Values from experiment

[lab-measured] SiO2 (amorphous, film, at 632.8 nm, CVD from SiH4 + O2 at 450 C, contains H, less dense): refractive index = 1.4
[lab-measured] KAlSi3O8 (at 589 nm, adularia, least principal value): refractive index = 1.5
[lab-measured] CuBr (at 535 nm, cubic (-43m)): refractive index = 2.2
[lab-measured] SiC (at 616 nm, uniaxial polytype, not named, along c): refractive index = 2.7
[lab-measured] Na0.558Ca0.442Al1.442Si2.558O8 (at 589 nm, plagioclase (andesine), low temperature modification, least principal value): refractive index = 1.6
[lab-measured] MnSiO3 (at 589 nm, greatest principal value): refractive index = 1.7
[lab-measured] TiO2 (P42/mnm, at 589 nm, rutile, synthetic crystal, greatest principal value): refractive index = 2.9
[lab-measured] PbMoO4 (at 633 nm, along c, 298 K): refractive index = 2.3
[lab-measured] CsI (Pm-3m, at 10600 nm, CsCl type): refractive index = 1.7
[lab-measured] MgF2 (P42/mnm, at 643.85 nm, sellaite, along c, 292.65 K): refractive index = 1.4
[lab-measured] CaF2 (polycrystal, at 2000 nm): refractive index = 1.4
[lab-measured] CuBr (at 656 nm): refractive index = 2.1
[lab-measured] FeSO4(H2O)4 (at 589 nm, least principal value): refractive index = 1.5
[lab-measured] FeOOH (at 589 nm, γ, lepidocrocite, greatest principal value): refractive index = 2.5
[lab-measured] CsBr (at 643.8 nm, 300 K): refractive index = 1.7
[lab-measured] NaNO2 (at 1014 nm, least principal value): refractive index = 1.3